Experimental results

## TlBr (298 K)
Lab-measured results
density: 7.4529 g/cm³

## Ca3V2(SiO4)3 (Ia-3d, goldmanite (garnet))
Lab-measured results
density: 3.74 g/cm³

## BaF2 (Fm-3m, fluorite)
Lab-measured results
density: 4.83 g/cm³

## Si3N4 (hexagonal, whisker)
Lab-measured results
density: 3.2 g/cm³